| compound | melting point [K], lab-measured |
|---|---|
| KOH (cubic) | 677 |
| BaTiO3 | 1862 |
| Na2O (γ-cubic) | 1405 |
| K2CaSiO4 | 1905 |
| S (orthorhombic) | 388 |
| ZnF2 | 1220 |
| PbI2 (CdI2 type) | 675 |
| TaC (fcc) | 4144 |
| Cu2GeSe3 (melting or peritectic decomposition) | 1056 |
| N (β, triple point) | 63.146 |
| FeO (Fm-3m, NaCl type) | 1641 |
| HBO2 (II) | 474.1 |